Values from experiment

As measured, TiO2 (film, 19 nm MOCVD film on Si, MOSFET gate dielectric) is found to have a static permittivity of 30. As measured, TiO2 (ceramic, rutile, microwave frequency, spark plasma sintered, re-oxidized) is found to have a static permittivity of 112.6. SiO2 (quartz, along c) was studied experimentally, and its static permittivity equals 4.65. Sb2O3 (1.5-2 kHz, 298 K) was studied experimentally, and its static permittivity equals 12.8. As measured, GaAs (F-43m, zincblende) is found to have a static permittivity of 12.91. AlN (in the basal plane) was studied experimentally, and its static permittivity equals 7.76. NiFe2O4 (Fd-3m, spinel, microwave ferrite material) was studied experimentally, and its static permittivity equals 8.9. As measured, H2O (ice, at 60 Hz, approximate) is found to have a static permittivity of 86.4. As measured, Se (amorphous, at 1 kHz, 298 K) is found to have a static permittivity of 6. Ba3(Zr0.09Zn0.845Ni0.125Ta1.94)O9 (ceramic, microwave frequency, sintered 1510 C 24 h) was studied experimentally, and its static permittivity equals 29. As measured, GaAs (F-43m, zincblende, at 70 GHz, 295 K) is found to have a static permittivity of 13.18. As measured, Se (amorphous, temperature doubtful, printed as about 20 K) is found to have a static permittivity of 6.